## MnAlF5
Measured results
Néel temperature: 2.4 K

## Mn3Zn0.6Ge0.4N (Pm-3m, ceramic, antiperovskite, approximate)
Measured results
Néel temperature: 370 K

## CeIn3 (Pm-3m, AuCu3 type)
Measured results
Néel temperature: 10 K

## CeS (Fm-3m, NaCl type)
Measured results
Néel temperature: 8.3 K

## USb (Fm-3m, NaCl type)
Measured results
Néel temperature: 241 K

## TbSb
Measured results
Néel temperature: 16 K

## ErFeO3 (Er sublattice ordering)
Measured results
Néel temperature: 4.4 K

## MnF2 (polycrystal)
Measured results
Néel temperature: 67 K

## Mn3GaN0.66 (perovskite, on heating, first-order transition)
Measured results
Néel temperature: 514 K

## TbCuGe2 (Cmcm, CeNiSi2 type)
Measured results
Néel temperature: 39 K

## GdH2.2 (fcc)
Measured results
Néel temperature: 28 K

## KMnF3 (Pm-3m, polycrystal, cubic perovskite)
Measured results
Néel temperature: 88 K

## CoO (Fm-3m, rock salt, approximate, bulk)
Measured results
Néel temperature: 298 K

## La0.333Sr0.667MnO3 (bulk, approximate value)
Measured results
Néel temperature: 230 K

## FeS (troilite, Fe1-xS, x near 0)
Measured results
Néel temperature: 600 K

## La0.5Ca0.5MnO3 (on cooling, ferromagnetic to charge-ordered antiferromagnetic, approximate)
Measured results
Néel temperature: 160 K

## GdNi2B2C
Measured results
Néel temperature: 20 K

## Cr2O3
Measured results
Néel temperature: 306 K

## La0.5Ca0.5MnO3 (approximate, first-order with charge ordering, lower value of thermal hysteresis, in 1 T field)
Measured results
Néel temperature: 150 K

## V2O3 (approximate, coincides with metal-insulator transition)
Measured results
Néel temperature: 168 K

## Mn0.99Ni0.01F2 (MnF2 doped with 1% Ni)
Measured results
Néel temperature: 68 K

## ThU2S5
Measured results
Néel temperature: 9 K